Measured properties

## LaMnO3.025 (polycrystal, orthorhombic perovskite, antiferromagnetic component only, canted structure; cation-deficient, for Mn, 1.5 K)
Measured results
ordered moment: 2.52 μB